Task: give the experimental result for SrSO4.
Answer: melting point 1580 °C

Q: What melting point has been measured for Ca2MgSi2O7 (åkermanite)?
A: 1460 °C.

Q: What melting point has been measured for CaAl4O7 (approximate)?
A: 1750 °C.

Task: give the experimental result for PBr3.
Answer: melting point -40 °C